| composition | nanoindentation hardness [GPa], experimental |
|---|---|
| TiAl3 | 9.2 |
| Ni50Mn26.25Ga23.75 (Fm-3m, austenite, individual grain of a polycrystal, along [-120], 298 K) | 3.3 |
| SiO2 (amorphous, film, dual ion beam sputtered) | 9.5 |
| AlN (film, sputtered film) | 22 |
| Si ((001) face) | 9.7 |
| Al10.4Cr10.4Ta10.4Ti10.4Zr10.4N48 (Fm-3m, film, NaCl type fcc, deposited at -100 V bias) | 30 |
| Bi2O3 (P-421c, film, β (tetragonal), 490 nm film on fused quartz, (021) oriented) | 5 |
| Ta (296.4 K) | 1.57 |
| BN (film, cubic, 700 nm film, 100 nm indent depth) | 68 |
| Ni (film, electroplated film on Si, 298 K) | 4.1 |
| Cr0.80Al0.20N (film, magnetron sputtered coating) | 17 |
| Si (film, 3.9e+20 carriers per cm³, phosphorus-doped polycrystalline PECVD film) | 17.2 |
| Si (film, undoped polycrystalline film) | 12 |
| TiN (film, industrial coating on Al2O3+TiC ceramic) | 24 |
| CrN (film, fcc, single layer on steel substrate) | 17.8 |
| Cu (film, 500 nm electroplated, aged 7 days in air, annealed 250 C) | 1.36 |
| Hf0.44Zr0.44Ti0.12CoSb0.8Sn0.2 (polycrystal, half-Heusler) | 12 |
| Ni73.8Co14.5Cu11.7 (film, electrodeposited, nanocrystalline, grain size about 25 nm) | 8 |
| Zr3N4 (I-43d, film, cubic Th3P4 type, 5 mN load, approximate value) | 37 |
| Si (silicon substrate of a TiN-coated wafer, 298 K) | 10.5 |
| KH2PO4 ((001) face, 298 K) | 1.8 |